MoSi2 (tetragonal) by measurement -> Young's modulus 420 GPa
B4C (whisker, along whisker axis) by measurement -> Young's modulus 450 GPa
TiN (Fm-3m, rock-salt) by measurement -> Young's modulus 466 GPa
Ru (P63/mmc, close-packed hexagonal, 293 K) by measurement -> Young's modulus 414 GPa
Sc2O3 (Ia-3, cubic) by measurement -> Young's modulus 200 GPa
Ag (polycrystal, annealed, 298 K) by measurement -> Young's modulus 76 GPa
Al (polycrystal, 99+% pure, wrought, annealed, 298 K) by measurement -> Young's modulus 71 GPa
Ti0.720Nb0.201Ta0.046Zr0.033 (Im-3m, polycrystal, β (bcc), composition converted from wt%) by measurement -> Young's modulus 65 GPa